As measured, Bi (rhombohedral) is found to have a linear thermal expansion coefficient of 13.3 10⁻⁶/K.
Sr2MgMoO6 (mean, in air, oxygen-nonstoichiometric, 382 to 633 K) was studied experimentally, and its linear thermal expansion coefficient equals 11.7 10⁻⁶/K.
Sb (in the basal plane, 298 K) was studied experimentally, and its linear thermal expansion coefficient equals 7.96 10⁻⁶/K.
TbB4 (300 to 1300 K) was studied experimentally, and its linear thermal expansion coefficient equals 6.55 10⁻⁶/K.
AlN (P63mc, wurtzite) was studied experimentally, and its linear thermal expansion coefficient equals 4.1 10⁻⁶/K.
PbO2 (along c, 300 K) was studied experimentally, and its linear thermal expansion coefficient equals 9.3 10⁻⁶/K.
As measured, B4C (rhombohedral) is found to have a linear thermal expansion coefficient of 4.3 10⁻⁶/K.
As measured, TiO0.97 (powder, cubic, quenched from 1000 C, vacancy-containing, 293 to 333 K) is found to have a linear thermal expansion coefficient of 5.6 10⁻⁶/K.